Experimental results

Task: give the experimental result for BaFeO2F (G-type, approximate).
Answer: Néel temperature 645 K

Task: give the experimental result for Pr0.6Ca0.4MnO3.
Answer: Néel temperature 170 K

Task: give the experimental result for SrFeO2.91 (cubic perovskite, quenched under oxygen pressure).
Answer: Néel temperature 110 K

Q: What Néel temperature has been measured for EuFe2As2 (I4/mmm, BaAl4 type, Fe spin-density-wave transition, approximate, for Fe)?
A: 190 K.

Q: What Néel temperature has been measured for Ca0.75Sr0.25MnO2.98?
A: 150 K.

Q: What Néel temperature has been measured for BaFe2As2?
A: 135 K.

Q: What Néel temperature has been measured for Ca3Fe2(SiO4)3 (Ia-3d, andradite)?
A: 11.4 K.

Task: give the experimental result for YFeO3 (polycrystal, orthorhombic perovskite).
Answer: Néel temperature 650 K